Researchers measured Ni5P2 (298 K) and found that its standard entropy is 185 J/(mol K).
When MnO (cubic, 298 K) is measured, the standard entropy is 60 J/(mol K).
When Mn (298 K) is measured, the standard entropy is 31.82 J/(mol K).
When AlSb (cubic, 298 K) is measured, the standard entropy is 64.9 J/(mol K).
When Ti (298 K) is measured, the standard entropy is 30.76 J/(mol K).
When TlCl (298 K) is measured, the standard entropy is 111.25 J/(mol K).
Researchers measured Ca(H2PO4)2(H2O) (298 K) and found that its standard entropy is 259.83 J/(mol K).
When SiO2 (P41212, low cristobalite, 298.15 K) is measured, the standard entropy is 43.396 J/(mol K).